[lab-measured] TbPd2P2 (I4/mmm, powder, ThCr2Si2 type): unit cell = a = 4.056 Å, c = 9.845 Å
[lab-measured] Ce2Te5 (Nd2Te5 type): unit cell = c = 4.444 Å
[lab-measured] Nd5Fe2B6 (R-3m, 298 K): unit cell = a = 5.438 Å
[lab-measured] CaCu(UO2)(PO4)2(H2O)4 (ulrichite): unit cell = a = 12.79 Å, b = 6.85 Å, c = 13.02 Å
[lab-measured] Rb2KC60 (fcc, sample No. 2 of same nominal composition): unit cell = a = 14.364 Å
[lab-measured] K0.89Al2.94Si3.07O10(OH)2 (powder, 1M mica, synthetic, from 060 spacing, partially ordered, 293 K): unit cell = b = 8.976 Å
[lab-measured] CuCrS2 (R3m): unit cell = a = 3.492 Å, c = 18.87 Å
[lab-measured] Pr21(Fe4B4)19 (P42/n): unit cell = a = 7.158 Å
[lab-measured] CsAlF4 (P-62m, CsCrF4 type): unit cell = a = 9.5 Å, c = 3.713 Å
[lab-measured] CaPd2 (cF24): unit cell = a = 7.652 Å
[lab-measured] BaTiO3 (cubic, treated as cubic, small rhombohedral strain neglected): unit cell = a = 4 Å
[lab-measured] LiFeSO4F (triclinic): unit cell = a = 5.175 Å, b = 5.494 Å, c = 7.222 Å
[lab-measured] KCl (host lattice for dilute Eu2+ doping): unit cell = a = 6.29 Å
[lab-measured] ZrC (Fm-3m, NaCl type (B1)): unit cell = a = 4.694 Å
[lab-measured] ErCo4B (P6/mmm, CeCo4B type, 298 K): unit cell = c = 6.858 Å
[lab-measured] NaMn(H2O)2(BP2O8)(H2O) (hexagonal, 100 K): unit cell = a = 9.602 Å, c = 16.037 Å
[lab-measured] UC0.14N0.86 (Fm-3m, NaCl type): unit cell = a = 4.904 Å
[lab-measured] Cu3(AsO4)2 (lammerite): unit cell = a = 5.079 Å, b = 11.611 Å, c = 5.394 Å
[lab-measured] LiScGeO4 (olivine type): unit cell = a = 10.673 Å, b = 5.993 Å, c = 4.967 Å
[lab-measured] TbB12 (Fm-3m, UB12 type, 78 K): unit cell = a = 7.504 Å
[lab-measured] O2 (γ-O, stable above 43.6 K): unit cell = a = 6.83 Å
[lab-measured] Gd3InN (cubic): unit cell = a = 4.863 Å
[lab-measured] BaNi2As2 (I4/mmm, ThCr2Si2 type, 200 K): unit cell = a = 4.136 Å, c = 11.66 Å
[lab-measured] SmCo9Si4 (I4/mcm, powder, Ce2Ni17Si9 type): unit cell = a = 7.786 Å, c = 11.505 Å